Measured properties

Q: What bond length has been measured for PdP2 (C2/c, monoclinic, longer of two distances, for Pd-P)?
A: 2.341 Å.

Task: give the experimental result for SbPO4 (shortest Sb(III)-O distance, for Sb-O).
Answer: bond length 1.983 Å

Q: What bond length has been measured for Al2SiO5 (kyanite, mean Si-O distance in the silicate tetrahedra, for Si-O)?
A: 1.628 Å.

Task: give the experimental result for PtBi (P63/mmc, NiAs type, for Pt-Bi).
Answer: bond length 2.84 Å